Laboratory data

## Zn(MnO4)2(H2O)6 (orthorhombic)
Lab-measured results
density: 2.45 g/cm³

## SrCa0.5U0.5O3 (perovskite, from unit-cell volume)
Lab-measured results
density: 5.999 g/cm³

## FeCr2S4 (zolenskyite)
Lab-measured results
density: 4.09 g/cm³

## ZnS (P63mc, wurtzite, natural mineral, may contain Fe)
Lab-measured results
density: 3.98 g/cm³

## Lu2O3 (ceramic, 5% Eu-doped)
Lab-measured results
density: 9.4 g/cm³

## Yb (α, 293 K)
Lab-measured results
density: 6.977 g/cm³

## CaB2O4 (Pccn, calciborite, calculated from X-ray cell)
Lab-measured results
density: 2.89 g/cm³

## Th (cubic, 298 K)
Lab-measured results
density: 11.694 g/cm³

## SnS2 (P-3m1, berndtite)
Lab-measured results
density: 4.46 g/cm³

## Pu (ε, cubic)
Lab-measured results
density: 16.51 g/cm³

## LiScMo3O8 (P3m1, powder)
Lab-measured results
density: 5.51 g/cm³

## CrB41 (theoretical density)
Lab-measured results
density: 2.65 g/cm³

## Cs (293 K)
Lab-measured results
density: 1.896 g/cm³

## Ni0.689Fe0.311 (composition converted from weight percent)
Lab-measured results
density: 8.5 g/cm³

## B (P42/nnm, T-50 (tetragonal))
Lab-measured results
density: 2.31 g/cm³

## Sb2Se3
Lab-measured results
density: 5.848 g/cm³

## PuGa2 (P6/mmm, AlB2 type)
Lab-measured results
density: 9.77 g/cm³

## Pd0.8815Al0.102Ru0.0165 (polycrystal, fcc solid solution, annealed)
Lab-measured results
density: 10.8 g/cm³

## Pr2O2S (293 K)
Lab-measured results
density: 6.21 g/cm³

## V2N (hexagonal, theoretical (X-ray) density)
Lab-measured results
density: 5.99 g/cm³

## NiTiO3
Lab-measured results
density: 5.08 g/cm³

## Na2B4O7(H2O)10 (monoclinic, 298 K)
Lab-measured results
density: 1.73 g/cm³

## Fe3S4 (Fd-3m, greigite, calculated from the unit cell)
Lab-measured results
density: 4.079 g/cm³

## Fe2(SO4)2(OH)2(H2O)7 (hohmannite, triclinic, specific gravity of mineral)
Lab-measured results
density: 2.2 g/cm³

## Sr0.7NbO3 (perovskite, from unit-cell volume)
Lab-measured results
density: 5.321 g/cm³

## Ca3Al2O6 (cubic)
Lab-measured results
density: 3.03 g/cm³

## MoO3 (orthorhombic)
Lab-measured results
density: 4.7 g/cm³

## AlI3 (290 K)
Lab-measured results
density: 3.948 g/cm³

## Cu2Pb2(SeO4)(SeO3)(OH)4 (schmiederite, monoclinic, calculated from X-ray cell)
Lab-measured results
density: 5.63 g/cm³

## Pu (α, simple monoclinic)
Lab-measured results
density: 19.86 g/cm³

## AgCN (hexagonal, 293 K)
Lab-measured results
density: 3.95 g/cm³

## As (R-3m, arsenic type)
Lab-measured results
density: 5.704 g/cm³